Measured properties

By experiment, one obtains for As2S3 (P21/c, monoclinic) a density of 3.43 g/cm³.

Measurements on CaTiO3 (perovskite, 293 K) yield a density of 4.03 g/cm³.